{"formula": "Na (for Na)", "source": "experimental", "activation energy of diffusion [kcal/mol]": 10.5}
{"formula": "Sn (for Sn)", "source": "experimental", "activation energy of diffusion [kcal/mol]": 25}
{"formula": "Fe (Im-3m, bcc, for Fe)", "source": "experimental", "activation energy of diffusion [kcal/mol]": 60.4}
{"formula": "Zr (Im-3m, polycrystal, β, for Be, 1188 to 1573 K)", "source": "experimental", "activation energy of diffusion [kcal/mol]": 31.1}
{"formula": "PbTe (Fm-3m, rock-salt, for Sn, 773 to 1073 K)", "source": "experimental", "activation energy of diffusion [kcal/mol]": 36}
{"formula": "Co (polycrystal, for Co, 1393 to 1643 K)", "source": "experimental", "activation energy of diffusion [kcal/mol]": 64}
{"formula": "Zr (P63/mmc, polycrystal, α, for Ta, 973 to 1073 K)", "source": "experimental", "activation energy of diffusion [kcal/mol]": 70}